| composition | magnetic order, lab-measured |
|---|---|
| Fe2O3 (R-3c, hematite, weak parasitic ferromagnetism, spin canted above Morin transition) | antiferromagnetic |
| CrSBr (monolayer) | ferromagnetic |
| BaCrF5 (P212121, powder) | antiferromagnetic |
| CaRhO3 (Cmcm, post-perovskite, canted) | antiferromagnetic |
| Tb0.9Ho0.1 (helical between 195 and 221 K) | ferromagnetic |
| Ni53Mn23.5Ga23.5 (polycrystal, 7M martensite, melt-spun ribbon, 300 K) | ferromagnetic |
| LaMnO3.1 (polycrystal, cation-deficient) | ferromagnetic |
| Fe0.65Mn0.35 (γ) | antiferromagnetic |
| LaMnO3 (antiferromagnetically coupled ferromagnetic layers) | antiferromagnetic |
| MnO (face-centred cubic) | antiferromagnetic |
| Mn3Ge (P63/mmc, D0_19, triangular, weak uncompensated moment) | antiferromagnetic |
| Tl2MnF5(H2O) (2 K) | antiferromagnetic |